{"formula": "CuSbS2 (chalcostibite, 2p3/2, second S site doublet (S2), sample without thermal treatment, after surface cleaning, for S)", "source": "experimental", "core-level binding energy [eV]": 161.47}
{"formula": "K2Pt(CN)4Br2 (3d5/2, for Br)", "source": "experimental", "core-level binding energy [eV]": 69.23}
{"formula": "Ce (3d5/2, approximate, for Ce)", "source": "experimental", "core-level binding energy [eV]": 883}
{"formula": "GaAs (2p3/2, sputtered surface, for As)", "source": "experimental", "core-level binding energy [eV]": 1322.7}
{"formula": "Zn (3s1/2, for Zn)", "source": "experimental", "core-level binding energy [eV]": 137}
{"formula": "LiFePO4 (Pnma, powder, olivine, 1s, carbon-coated, 1.2577% Al impurity, for Li)", "source": "experimental", "core-level binding energy [eV]": 55.2}
{"formula": "Cr2O3 (powder, 2p3/2, C 1s at 285 eV, for Cr)", "source": "experimental", "core-level binding energy [eV]": 577.1}
{"formula": "Yb (3s, for Yb)", "source": "experimental", "core-level binding energy [eV]": 2398}
{"formula": "LiNi0.77Co0.1Mn0.1Cr0.03O2 (2p3/2, second fitted Cr3+ component, C 1s = 284.6 eV, for Cr)", "source": "experimental", "core-level binding energy [eV]": 576.4}
{"formula": "MgO (2s, relative to Fermi level of Mg metal, for Mg)", "source": "experimental", "core-level binding energy [eV]": 90.4}
{"formula": "Ho (4d, unsplit, for Ho)", "source": "experimental", "core-level binding energy [eV]": 161}
{"formula": "TiO2 (P42/mnm, rutile, 3p, for Ti)", "source": "experimental", "core-level binding energy [eV]": 37.5}
{"formula": "Na2TeO4 (4p, for Te)", "source": "experimental", "core-level binding energy [eV]": 113}
{"formula": "Re (5s1/2, for Re)", "source": "experimental", "core-level binding energy [eV]": 83}
{"formula": "CsBr (4d5/2, for Cs)", "source": "experimental", "core-level binding energy [eV]": 75}
{"formula": "Er (4s, multiplet split, for Er)", "source": "experimental", "core-level binding energy [eV]": 449.8}